Values from experiment

Y2Co17 (hexagonal) by measurement -> unit cell a = 8.341 Å, c = 8.125 Å
KZnF3 (E2_1 (perovskite type), listed as cubic) by measurement -> unit cell a = 4.06 Å
Si3N4 (β) by measurement -> unit cell a = 7.608 Å, c = 2.91 Å
MgTlPO4 (tridymite-like, monoclinic) by measurement -> unit cell a = 8.383 Å, b = 5.336 Å, c = 9.538 Å
FeTe (hexagonal) by measurement -> unit cell a = 3.808 Å, c = 5.662 Å
KH2PO4 (I-42d, tetragonal, room-temperature form, 298 K) by measurement -> unit cell a = 7.45 Å, c = 6.98 Å
Li3V2(PO4)3 (monoclinic) by measurement -> unit cell a = 8.606 Å, b = 8.592 Å, c = 12.038 Å
CaCO3 (aragonite) by measurement -> unit cell b = 7.971 Å